compound & method & work function [eV] \\
\hline
Fe (polycrystal, α, from Richardson plot) & experiment & 4.5 \\
W (Im-3m, (310) face, bcc) & experiment & 4.3 \\
In (film) & experiment & 4 \\
Si & experiment & 4.8 \\
Bi (mean of literature values) & experiment & 4.3 \\
Sb (film, deposited at 77 K, unannealed) & experiment & 4.5 \\
Pt (fcc) & experiment & 5.6 \\
W ((311) face, bcc) & experiment & 4.5 \\